Experimental results

Bi4Ti3O12 by measurement -> density 8.04 g/cm³
CuAl(SO4)2Cl(H2O)14 (aubertite) by measurement -> density 1.82 g/cm³
UAl3 (293 K) by measurement -> density 6.7 g/cm³
GeI4 (Pa-3, D11 type, cubic) by measurement -> density 4.32 g/cm³
WO3 (monoclinic) by measurement -> density 7.2 g/cm³
LaB4 (tetragonal) by measurement -> density 5.4 g/cm³
UBe13 by measurement -> density 4.371 g/cm³
P2O4 (rhombohedral, 293 K) by measurement -> density 2.539 g/cm³
LiAlSi4O10 (petalite) by measurement -> density 2.414 g/cm³
Be (polycrystal, commercial grade I-70A) by measurement -> density 1.85 g/cm³
Mn2(SO4)3 (specific gravity) by measurement -> density 3.24 g/cm³
Na2CO3 (C2/m, natrite) by measurement -> density 2.54 g/cm³